CeIr₅ is a metallic conductor, and has no bandgap. What is the bandgap of Bi₂Ir? It has none, as it is a metal. IrAs₂ possesses a bandgap of about 1.0 eV. EuIr₂ has no bandgap: it is a metal. Ir₂Y has a bandgap of 0 eV. It is a metal. CeIr₃B₂ is a metallic conductor, and has no bandgap.